formula, source, density [g/cm³]
"CaSrV2O6(OH)2 (metadelrioite, triclinic)", experimental, 4.3
SiC (β), experimental, 3.22
"CrP (Pnma, powder, MnP type)", experimental, 5.46
"FeO(OH) (α, goethite, 298 K)", experimental, 4.268
UO2(IO3)2 (orthorhombic), experimental, 5.2
"BeSO4 (tetragonal, 298 K)", experimental, 2.5
"Th (fcc, 298 K)", experimental, 11.7
LiIO3 (point group 6), experimental, 4.5
"ZnCr2Se4 (Fd-3m, spinel)", experimental, 5.49
"Ga (Cmce, A11, orthorhombic)", experimental, 5.903
"SiO2 (amorphous, film, PECVD deposited)", experimental, 2.3
CdBr2 (298 K), experimental, 5.2
Ba2Zn2Fe12O22 (Y-type hexaferrite), experimental, 5.46
Ga, experimental, 5.85
"W5Si3 (tetragonal, T1)", experimental, 14.56
"AgMg (beta', 150 K)", experimental, 6.089